Measured properties

## Fe (α, for H, 673 to 1173 K)
Experimental results
diffusion prefactor D0: 0.0022 cm²/s

## Si (doubly negative-defect term, proportional to (n/ni)^2, for P)
Experimental results
diffusion prefactor D0: 44.2 cm²/s

## SiC (P63mc, 6H, for Al, 2173 to 2573 K)
Experimental results
diffusion prefactor D0: 8 cm²/s

## InSb (for Cd, 673 to 773 K)
Experimental results
diffusion prefactor D0: 1.26 cm²/s

## Cd (hcp, self-diffusion, for Cd, in the basal plane)
Experimental results
diffusion prefactor D0: 0.1 cm²/s

## SiO2 (amorphous, film, out-diffusion from P-doped oxide, below 0.5 mol% P2O5, for P)
Experimental results
diffusion prefactor D0: 7.23 cm²/s

## Al0.24Ni0.76 (polycrystal, high-temperature term of two-exponential fit, for Ni, 965 to 1625 K)
Experimental results
diffusion prefactor D0: 132 cm²/s

## CoCr2O4 (for Cr, 1273 to 1673 K)
Experimental results
diffusion prefactor D0: 300 cm²/s

## LiTaO3 (Y-cut, for Zn)
Experimental results
diffusion prefactor D0: 5.29e-05 cm²/s

## Nb (Im-3m, bcc, for N)
Experimental results
diffusion prefactor D0: 0.02562 cm²/s

## Au (for H, 773 to 1213 K)
Experimental results
diffusion prefactor D0: 0.00056 cm²/s

## Ge (Fd-3m, diamond cubic, for P)
Experimental results
diffusion prefactor D0: 2 cm²/s

## GaAs (F-43m, zincblende, for Ag)
Experimental results
diffusion prefactor D0: 25 cm²/s

## Ni0.473Al0.527 (Pm-3m, B2, for Co, 1323 to 1623 K)
Experimental results
diffusion prefactor D0: 0.047 cm²/s

## GaAs (film, MBE-grown, Si-doped, AlN-capped anneal, for Si, 1023 to 1323 K)
Experimental results
diffusion prefactor D0: 3.5e-07 cm²/s

## Ni (Fm-3m, fcc, for Cu)
Experimental results
diffusion prefactor D0: 0.27 cm²/s

## Ti3Al (P63/mmc, D0_19, for Ti)
Experimental results
diffusion prefactor D0: 0.224 cm²/s

## Pd0.92Y0.08 (for H)
Experimental results
diffusion prefactor D0: 0.0122 cm²/s

## Fe0.2Pd0.8 (polycrystal, for Pd, 1373 to 1523 K)
Experimental results
diffusion prefactor D0: 0.79 cm²/s

## Kr (solid, for Kr)
Experimental results
diffusion prefactor D0: 9 cm²/s

## Cr2O3 (for Cr, 1173 to 1373 K)
Experimental results
diffusion prefactor D0: 4.29e-08 cm²/s

## Pd (polycrystal, for Fe, 1373 to 1523 K)
Experimental results
diffusion prefactor D0: 0.18 cm²/s

## Be (P63/mmc, hcp, for Be, in the basal plane, 826 to 1297 K)
Experimental results
diffusion prefactor D0: 0.18 cm²/s

## Fe (for N, 748 to 898 K)
Experimental results
diffusion prefactor D0: 0.003 cm²/s